Reported measurements

HfC (Fm-3m, B1 (NaCl), MC_x) by measurement -> melting point 3928 °C